Measured properties

UO2 (238U, against 242PuO2 source, for U, 4.2 K) by measurement -> isomer shift 2 mm/s